Values from experiment

| formula | bond length [Å], experimental |
|---|---|
| Cr3C2 (orthorhombic, shortest Cr-C distance, for Cr-C) | 2 |